Laboratory data

Al2O3 (ceramic, 9.8 N load, approximate, fine grain about 0.4 um) | measured | Vickers hardness 18 GPa
ZrC | measured | Vickers hardness 25 GPa
YBa2Cu3O7 | measured | Vickers hardness 6 GPa
CuAl2 (I4/mcm, C16) | measured | Vickers hardness 3.2 GPa
Co75B25 (amorphous, 293 K) | measured | Vickers hardness 11 GPa
Ti2SC (polycrystal, hot-pressed, average over 2 to 300 N, about 6 vol% anatase impurity) | measured | Vickers hardness 8 GPa
SiO2 (quartz) | measured | Vickers hardness 11 GPa
Be | measured | Vickers hardness 1.7 GPa
ZrB2 | measured | Vickers hardness 30 GPa
HfN (Fm-3m, rock salt) | measured | Vickers hardness 16 GPa
SiC (ceramic, 6H, commercial SiC-N, 0.17 wt% N, 0.56 wt% O) | measured | Vickers hardness 23 GPa
Al2O3 (R-3c, α (corundum), along c) | measured | Vickers hardness 19 GPa